Reported measurements

Measurements on NaOCN (hexagonal, 293 K) yield a density of 1.9 g/cm³.

Measurements on Pt (technically pure, 298 K) yield a density of 22 g/cm³.

Measurements on CaBe2YGaSi2O10 (calciogadolinite) yield a density of 4.1 g/cm³.

Measurements on KAlSi3O8 (microcline) yield a density of 2.6 g/cm³.

By experiment, one obtains for KHS (trigonal) a density of 1.7 g/cm³.

Measurements on MgCO3(H2O)5 (lansfordite, natural crystals from Cogne) yield a density of 1.7 g/cm³.

Measurements on Ni (approximate mean of several sources) yield a density of 8.8 g/cm³.

Measurements on Al2O3 (R-3c, corundum, printed as specific gravity) yield a density of 4 g/cm³.

Measurements on H2O (amorphous, high-density amorphous ice (HDA)) yield a density of 1.2 g/cm³.

By experiment, one obtains for (NH4)2OsCl6 (298 K) a density of 2.9 g/cm³.

Measurements on K (at STP) yield a density of 0.86 g/cm³.

Measurements on Gd3Ga5O12 (garnet, 293 K) yield a density of 7.1 g/cm³.

By experiment, one obtains for Gd (α) a density of 7.9 g/cm³.

Measurements on XeF2 (solid, 298 K) yield a density of 4.3 g/cm³.

Measurements on Al2(SO4)3(H2O)16 (alunogen, natural mineral) yield a density of 1.8 g/cm³.

Measurements on LiMnInF6 (hexagonal, LiFeInF6 type) yield a density of 4.5 g/cm³.

Measurements on Cu2In4Te7 (F-43m, sphalerite, directly measured, not X-ray) yield a density of 5.9 g/cm³.

By experiment, one obtains for Ba(Gd0.5Nb0.5)O3 (perovskite-type) a density of 6.7 g/cm³.

By experiment, one obtains for Ca4Al2Fe2O10 (printed as relative density) a density of 3.8 g/cm³.

Measurements on SiO2 (hexagonal) yield a density of 2.7 g/cm³.

By experiment, one obtains for Ca4B10O19(H2O)7 (priceite, specific gravity) a density of 2.4 g/cm³.

Measurements on PuAl2 (Fd-3m, Cu2Mg type) yield a density of 8.1 g/cm³.

Measurements on CdLa2O2Se2 (tetragonal, calculated from lattice parameters) yield a density of 6.2 g/cm³.

By experiment, one obtains for NaHF2 a density of 2.1 g/cm³.

Measurements on PbFCl yield a density of 7.1 g/cm³.

Measurements on Sm3Fe5O12 (Ia-3d, garnet) yield a density of 6.2 g/cm³.

Measurements on As (specific gravity, water at 0 C = 1) yield a density of 5.6 g/cm³.

By experiment, one obtains for Er (P63/mmc, hcp, 298 K) a density of 9 g/cm³.

Measurements on CuSO4 (chalcocyanite, calculated from the cell) yield a density of 3.9 g/cm³.

Measurements on PbO (massicot (orthorhombic)) yield a density of 9.6 g/cm³.

By experiment, one obtains for HgO (orthorhombic, 298 K) a density of 11 g/cm³.

Measurements on AuBr yield a density of 7.9 g/cm³.